Values from experiment

formula & method & superconducting temperature [K] \\
\hline
Tm1.2Mo6S8 (hR15) & experiment & 2.1 \\
Ti (bulk) & experiment & 0.4 \\
Nb2SC (C content 0.8-1) & experiment & 5 \\
HoBa2Cu3O7 (onset; nominal O7) & experiment & 93 \\
SnMo6S8 (Chevrel, approximate) & experiment & 14 \\
Y3Ru4Ge13 (Pm-3n, cubic Pm3n) & experiment & 2.85 \\
Mo6Te6I2 (R-3, Chevrel) & experiment & 2.6 \\
Pb (amorphous, amorphous or highly disordered) & experiment & 7.16 \\
NbC0.83 (Nb6C5 superstructure, ordered) & experiment & 7.3 \\
Nb3Sn (half of normal resistance lost) & experiment & 18 \\
YBa2Cu3O7 (film, zero resistance, CVD film on SrTiO3 or YSZ) & experiment & 95 \\
Tl2Ba2CuO6.044 (Tl-2201, tetragonal, sample with Tc 58 K) & experiment & 58 \\
YBa2Cu3O7 (film, oxygen content 7-delta, delta not stated; film on LSMO/Ni/Cu) & experiment & 90.4 \\
YBa2Cu3O6.6 (plateau value near this oxygen content) & experiment & 50 \\
YBa2Cu3O6.67 (orthorhombic, approximate plateau value) & experiment & 60 \\
GdBa2Cu2.775Ni0.225O6.96 & experiment & 65 \\
La (α, hexagonal) & experiment & 4.88 \\
Cs0.32WO3 & experiment & 1.12 \\
Tl2Ba2Ca2Cu3O10 (I4/mmm, ceramic, Tl-2223, body-centered tetragonal, zero resistance, as-sintered in oxygen, nominal Tl1.6Ba2Ca2.4Cu3O10-d) & experiment & 120.5 \\
HfNbTaTiV (Im-3m, bcc) & experiment & 5 \\
TiC0.52 & experiment & 3.42 \\
MoC (Fm-3m, B1, carbon-deficient MoC(1-x), splat-cooled) & experiment & 14.3 \\
Tl2Ba2Ca2Cu3O10 (Tl-2223) & experiment & 114 \\
Nb0.4Re0.6 (I-43m, α-Mn type) & experiment & 2.5 \\
V3Ge & experiment & 7 \\
La1.91Ba0.09CuO4 & experiment & 32.5 \\
TlBa2Ca2Cu3O9 (1223) & experiment & 116 \\
SmO0.9F0.1FeAs & experiment & 51.5 \\
Sn (zero magnetic field) & experiment & 3.73 \\
HfZr2 & experiment & 1 \\
Ba0.6K0.4Fe2As2 (optimum doping) & experiment & 38 \\
W (film, vapour-quenched disordered film, not bulk) & experiment & 3.5 \\